Measured properties

Measurements on Ca0.846Dy0.154S1.077 (Fm-3m, powder, NaCl type, mean cation-S distance, cation vacancies, prepared at 1200 C, for (Ca,Dy)-S) yield a bond length of 2.84 Å. Measurements on LaB4 (P4/mbm, UB4 type, shortest metal-boron distance, M-B(1), for La-B) yield a bond length of 2.818 Å. By experiment, one obtains for Rb2Ti6O13 (mean of 8 neighbours, for Rb-O) a bond length of 2.92 Å. By experiment, one obtains for Pb (Fm-3m, A1 (cubic closest-packed), for Pb-Pb) a bond length of 3.492 Å. By experiment, one obtains for KNd9(SiO4)6O2 (P63, hexagonal, P63, average over 7-coordinate Nd site, for Nd-O) a bond length of 2.48 Å. By experiment, one obtains for FeTiO3 (R-3, ilmenite, for Fe-O) a bond length of 2.0784 Å. By experiment, one obtains for MoCl3 (C2/m, α, shortest of three Mo-Cl distances, for Mo-Cl) a bond length of 2.4 Å. By experiment, one obtains for S3N2Cl2 (P21, S2-Cl1 bond in cation, for S-Cl) a bond length of 2.168 Å. By experiment, one obtains for KSCN (within linear SCN- ion, for S-C) a bond length of 1.69 Å. By experiment, one obtains for Ni0.66Mo6Se8 (P-1, triclinic, mean intracluster distance, for Mo-Mo) a bond length of 2.73 Å. Measurements on Bi0.67Cu3Ti4O12 (Im-3, powder, CaCu3Mn4O12 type, for Cu-O) yield a bond length of 2.01 Å. By experiment, one obtains for Gd2Cl3 (shared octahedron edges in chain, shortest Gd-Gd, for Gd-Gd) a bond length of 3.371 Å. Measurements on Na0.792K0.008Ba0.2Nb0.8Ti0.2O3 (ceramic, cubic, for Na-O) yield a bond length of 2.7974 Å. By experiment, one obtains for CuCrO4 (equatorial Cu-O in elongated CuO6 octahedron, for Cu-O) a bond length of 2.05 Å. Measurements on B2O3 (II, mean over BO4 tetrahedra, for B-O) yield a bond length of 1.475 Å. By experiment, one obtains for BaZrO3 (Pm-3m, perovskite, for Ba-O) a bond length of 2.95 Å. By experiment, one obtains for Be (hexagonal, to closest atom out of basal plane, for Be-Be) a bond length of 2.23 Å. Measurements on NaNO3 (uncorrected for thermal motion, for N-O, 423 K) yield a bond length of 1.232 Å. Measurements on CaSi2 (R-3m, CaSi2 type, average, for Si-Si) yield a bond length of 2.513 Å. Measurements on LiFePO4 (Pnma, olivine, shortest Li-O distance, for Li-O) yield a bond length of 2.087 Å. By experiment, one obtains for NaCl (Fm-3m, halite, for Na-Cl) a bond length of 2.819 Å. Measurements on Ca3Mn(OH)6(SO4)2(H2O)3 (despujolsite, Mn-OH bond, for Mn-O) yield a bond length of 1.92 Å. By experiment, one obtains for CaPdF4 (I4/mcm, KBrF4 type, for Pd-F) a bond length of 1.991 Å. By experiment, one obtains for NaI (for Na-I, 300 K) a bond length of 3.2372 Å.